Trimagnesium diphosphide exhibits a bandgap of 1.6 eV. The accepted value for the bandgap of Mg3(VO4)2 is 3.85 eV.